Experimental results

Experiment gives Ta (enthalpy of formation of monatomic gas at 298 K, 298 K) a cohesive energy of 786.1 kJ/mol. Experiment gives Mn (atomisation enthalpy at 298 K, 298.15 K) a cohesive energy of 280.7 kJ/mol. Experiment gives HgO a cohesive energy of 400 kJ/mol. Experiment gives Ag (enthalpy of atomisation at 298.15 K, 298.15 K) a cohesive energy of 284.55 kJ/mol. Experiments find that Ge (enthalpy of formation of monatomic gas at 298 K, 298 K) has a cohesive energy of 376.6 kJ/mol. Experiments find that Os (atomisation enthalpy at 298 K, 298 K) has a cohesive energy of 791 kJ/mol. Experiments find that Re (P63/mmc, hcp, enthalpy of atomisation at 298 K, 298 K) has a cohesive energy of 769.9 kJ/mol. Experiments find that LiI (standard enthalpy of atomisation at 298 K, 298 K) has a cohesive energy of 536.62 kJ/mol. Experiment gives Lu (sublimation enthalpy at 25 C, 298 K) a cohesive energy of 427.6 kJ/mol. Experiments find that Po (standard enthalpy of atomization) has a cohesive energy of 145 kJ/mol. Experiments find that Tl (enthalpy of atomization at 298.15 K, 298.15 K) has a cohesive energy of 182.2 kJ/mol. Experiment gives Zr (enthalpy of atomisation at 298 K, not 0 K, 298 K) a cohesive energy of 608.8 kJ/mol.